Laboratory data

SiO2 (P3121, quartz) by measurement -> unit cell a = 4.921 Å, c = 5.416 Å
SmFe1.4Al0.6 (P63/mmc, MgZn2 type) by measurement -> unit cell a = 5.36 Å, c = 8.68 Å
Mo2B5 (R-3m, D8i) by measurement -> unit cell a = 3.02 Å, c = 20.97 Å
S4N4HSnCl5(H2O) by measurement -> unit cell a = 9.084 Å, b = 23.758 Å, c = 6.587 Å
SiO2 (low quartz (α-quartz)) by measurement -> unit cell c = 5.405 Å
BaRuO3 (P63/mmc, 4H) by measurement -> unit cell a = 5.73 Å, c = 9.5 Å
K0.622Na0.378NbO3 (powder, orthorhombic) by measurement -> unit cell a = 5.643 Å, b = 3.955 Å, c = 5.721 Å
CuGaCrO4 (Fd-3m, spinel) by measurement -> unit cell a = 8.305 Å
Li1.075Cr0.075Ni0.35Mn1.5O4 (Fd-3m, powder, spinel, nominal composition) by measurement -> unit cell a = 8.17 Å
SrCr0.5Nb0.5O3 (perovskite, cubic or pseudocubic cell) by measurement -> unit cell a = 3.942 Å
MnO2 (P42/mnm, rutile type (C4)) by measurement -> unit cell a = 4.38 Å, c = 2.856 Å
Ni49.9Mn20.1Co5.0Ga25.0 (polycrystal, tetragonal non-modulated martensite, cubic-derived axes, c/a above 1, 298 K) by measurement -> unit cell a = 5.535 Å, c = 6.384 Å
Tb0.914Y0.086 (300 K) by measurement -> unit cell a = 3.607 Å, c = 5.691 Å
Al6C3N2 (R-3m) by measurement -> unit cell a = 3.248 Å, c = 40.03 Å
Nb1.06S2 (R3m, 3R) by measurement -> unit cell a = 3.329 Å, c = 17.91 Å
Mg2SiO4 (forsterite) by measurement -> unit cell a = 4.76 Å, b = 10.21 Å, c = 5.98 Å
USb3O10 (Phase I, orthorhombic) by measurement -> unit cell a = 7.346 Å, b = 12.72 Å, c = 15.4 Å
WO3 (tetragonal, phase stable above 730 C) by measurement -> unit cell c = 3.92 Å
Mo3B2 (tetragonal) by measurement -> unit cell a = 6 Å, c = 3.15 Å
AlB2 (P6/mmm, hexagonal) by measurement -> unit cell a = 3 Å, c = 3.24 Å
Yb2O3 (cubic) by measurement -> unit cell a = 10.411 Å
Nd3B3N6 (trigonal) by measurement -> unit cell c = 6.945 Å
K2Pd3S4 (orthorhombic) by measurement -> unit cell a = 10.652 Å, b = 25.614 Å, c = 6.095 Å
Ca5Al2Sb6 (Ca5Ga2As6 type) by measurement -> unit cell a = 14.07 Å, b = 12.09 Å, c = 4.46 Å